SiC (P63mc, (0001) face, 4H, n-type, as-deposited contact, with Ni) by measurement -> Schottky barrier for electrons 1.4 eV
GaSb (n-type, not corrected for image-force lowering, with Au) by measurement -> Schottky barrier for electrons 0.6 eV
GaAs (n-type, NH4OH:H2O cleaned, contact annealed at 350 C, with Al) by measurement -> Schottky barrier for electrons 0.87 eV
Si (with Ag, 300 K) by measurement -> Schottky barrier for electrons 0.69 eV
CdP2 (2e+16 carriers per cm³, n-type, metal deposited in vacuum, cleaved surface, with Au) by measurement -> Schottky barrier for electrons 1.2 eV
Ta2O5 (film, passive or anodic film on its parent metal, in electrolyte, with Ta) by measurement -> Schottky barrier for electrons 1.5 eV
Si ((111) face, intimate contact on vacuum-cleaved surface, with Ag) by measurement -> Schottky barrier for electrons 0.68 eV
ZnS (n-type, with Au, 300 K) by measurement -> Schottky barrier for electrons 2 eV
SiC (P63mc, (000-1) face, 6H, n-type, C-terminated face, with Au) by measurement -> Schottky barrier for electrons 1.2 eV
InP ((100) face, n-type, in situ cleaned surface, from surface Fermi level, with Al, 298 K) by measurement -> Schottky barrier for electrons 0.35 eV
SrTiO3 (Nb-doped, n-type, with SrRuO3) by measurement -> Schottky barrier for electrons 1.2 eV
GaAs (n-type; average where reported values spread, with Bi, 300 K) by measurement -> Schottky barrier for electrons 0.9 eV